formula	standard entropy (experimental) [J/(mol K)]
BeSO4 (298 K)	77.97
Al (cubic, 298.15 K)	28
Eu (298.15 K)	80.793
TiN (Fm-3m, rock-salt, 298 K)	30.11